compound & method & density [g/cm³] \\
\hline
Pb (given as specific gravity) & experiment & 11 \\
Cu2CoGeTe4 (orthorhombic, X-ray density) & experiment & 6.1 \\
B4C (ceramic, sintered and HIPed, porosity below 0.5%, 22.5 mass% C (slight carbon excess)) & experiment & 2.5 \\
Ca3Fe2(SiO4)3 (garnet, demantoid) & experiment & 3.9 \\
Ba(UO2)3(OH)4(SeO3)2(H2O)3 (guilleminite) & experiment & 4.9 \\
CdNd4(SiO4)3O (P63/m, fluorapatite type) & experiment & 5.9 \\
Ca2SiO4 (P21/c, larnite (β), X-ray density) & experiment & 3.3 \\
C (amorphous, film) & experiment & 2.2 \\